compound	piezoelectric coefficient e33 (experimental) [C/m²]
PbMg0.2233Nb0.4467Ti0.33O3 (poled, small signal, laboratory grade)	20.4